Values from experiment

## Li1.06Ni0.5Co0.2Mn0.3O2 (R-3m, powder, synthesised at 800 C)
Experimental results
unit cell: a = 2.87 Å, c = 14.23 Å

## Sr3(FeF6)2 (tetragonal)
Experimental results
unit cell: a = 14.31 Å, c = 7.28 Å

## Dy (P63/mmc, hcp)
Experimental results
unit cell: a = 3.59 Å, c = 5.65 Å

## (S8)3S4(NH)4
Experimental results
unit cell: a = 8.44 Å, b = 13.03 Å, c = 8.2 Å

## LiF (equals 2d spacing of (200))
Experimental results
unit cell: a = 4.03 Å

## ZnIn2S4 (polytype I)
Experimental results
unit cell: c = 12.34 Å

## BaTiO3 (Pm-3m, cubic perovskite, high-temperature paraelectric phase)
Experimental results
unit cell: a = 4 Å

## ScN (Fm-3m, rock-salt, relaxed)
Experimental results
unit cell: a = 4.5 Å

## CdGa2O4 (Fd-3m, spinel)
Experimental results
unit cell: a = 8.59 Å

## Ga6Ho (P4/nbm, Ga6Pu type)
Experimental results
unit cell: a = 5.92 Å, c = 7.54 Å

## PbCuAsO4
Experimental results
unit cell: a = 4.83 Å, b = 5.84 Å, c = 8 Å

## Na4Th(MoO4)4 (tetragonal scheelite superstructure)
Experimental results
unit cell: a = 11.39 Å, c = 11.94 Å

## Li2ZnGeSe4 (monoclinic)
Experimental results
unit cell: a = 6.55 Å, b = 6.86 Å, c = 8.24 Å

## Cu3BiS3 (high wittichenite, 623 K)
Experimental results
unit cell: a = 7.66 Å, b = 10.5 Å, c = 6.71 Å

## CsO2 (Fm-3m, powder, cubic, impurity phase in Cs4O6 sample, 300 K)
Experimental results
unit cell: a = 6.55 Å

## Cd5.95Rb0.1Al12Si12O48 (Pm-3m, zeolite A)
Experimental results
unit cell: a = 12.25 Å

## Ir0.26Mo0.74 (Pm-3n, A15)
Experimental results
unit cell: a = 4.97 Å

## Sc2CrB6 (298 K)
Experimental results
unit cell: a = 8.79 Å, b = 11.05 Å, c = 3.3 Å

## Pd3Ti (hP16)
Experimental results
unit cell: a = 5.49 Å

## Ag2Te (β, monoclinic)
Experimental results
unit cell: a = 8.17 Å, c = 8.07 Å

## Sr3Yb(PO4)3 (I-43d, powder, eulytite)
Experimental results
unit cell: a = 10.09 Å

## BaCe0.75Y0.25O2.875 (monoclinic I2/m, annealed in 4% H2 + N2)
Experimental results
unit cell: a = 6.24 Å, b = 8.72 Å, c = 6.24 Å

## CuS (P63/mmc, covellite)
Experimental results
unit cell: a = 3.78 Å, c = 16.35 Å

## CaCd2P2 (P-3m1, CaAl2Si2 type)
Experimental results
unit cell: a = 4.28 Å, c = 7.03 Å